Measured properties

By experiment, one obtains for SiC a thermal conductivity of 300 W/(m K).